Laboratory data

formula	superconducting temperature (experimental) [K]
Bi1.5Pb0.5Sr2Ca2Cu3O10 (ceramic, zero resistance, sintered, without Zn diffusion)	105
Ti0.6321Nb0.3639Mn0.0040 (Im-3m, bcc, transition midpoint; beta-annealed and quenched)	8.9
Pd1.5Te2	2.2
YBa2Cu3O6.8 (film, approximate)	85
Bi4Sr3Ca2.8Tm0.2Cu4O16 (ceramic, Bi 2212, nominal composition)	83
La1.85Sr0.15Cu0.975Ni0.025O4 (I4/mmm, tetragonal K2NiF4 type, transition midpoint)	23
Bi (film, maximum reported for thin films)	8
YBa2Cu3O7 (ceramic, orthorhombic, as-grown, recovered after plasma oxidation)	93
YBa2Cu3.5O7.5	94
C13KHg0.62 (stage 3; Hg content approximate)	1.8
TlBa2CaCu2O7 (Tl-1212, oxygen content nominal)	109
Sr0.9La0.1Cu0.99Ni0.01O2 (infinite-layer)	32
GaV2.61 (Pm-3n, A15)	10
Tl2Ba2CaCu2O8 (film, Tl-2212, epitaxial film on CeO2-buffered sapphire)	98
W	0.013
NbN (Fm-3m, B1 (NaCl type), foil nitrided under high-pressure N2, highest Tc obtained)	17